{"formula": "Y3Al5O12 (at 632.8 nm, garnet, 298 K)", "source": "experimental", "refractive index": 1.8297}
{"formula": "InSb (at 4300 nm)", "source": "experimental", "refractive index": 4.01}
{"formula": "CaTiO3 (at 589 nm, perovskite, orthorhombic, mean refractive index)", "source": "experimental", "refractive index": 2.3}
{"formula": "NH4H2PO4 (at 2000 nm, relative to vacuum, along c, 298 K)", "source": "experimental", "refractive index": 1.4519}
{"formula": "NaPO3 (at 589 nm, α, middle principal value)", "source": "experimental", "refractive index": 1.478}
{"formula": "CoO (film, sol-gel coating)", "source": "experimental", "refractive index": 2}
{"formula": "NaMg3Al6(BO3)3Si6O18(OH)4 (R3m, at 589 nm, dravite, along c)", "source": "experimental", "refractive index": 1.628}
{"formula": "Ge (IR window material)", "source": "experimental", "refractive index": 4.01}
{"formula": "BaSO4 (at 589 nm, middle principal value)", "source": "experimental", "refractive index": 1.6373}
{"formula": "CeSF (tetragonal, PbFCl type, least principal value)", "source": "experimental", "refractive index": 2.03}
{"formula": "AgI (at 589 nm, iodyrite, along c)", "source": "experimental", "refractive index": 2.229}
{"formula": "SrTiO3 (at 4300 nm)", "source": "experimental", "refractive index": 2.19}